Reported measurements

In the laboratory, MnAl (ε, hcp, near-stoichiometric composition) shows a Néel temperature of -183 °C.

According to lab measurements, Fe2O3 (hematite (α), canted antiferromagnet, printed as Curie point) has a Néel temperature of 675 °C.

According to lab measurements, Mn1.13Pt0.87 (P4/mmm, CuAuI type) has a Néel temperature of 420 °C.

According to lab measurements, Cr has a Néel temperature of 38 °C.

In the laboratory, Fe0.5Mn0.5 (Fm-3m, γ (fcc), approximate, bulk) shows a Néel temperature of 230 °C.

According to lab measurements, CoTiO3 (trigonal) has a Néel temperature of -235.15 °C.

According to lab measurements, Cr (approximate) has a Néel temperature of 40 °C.

In the laboratory, NiO (thermal expansion maximum) shows a Néel temperature of 250 °C.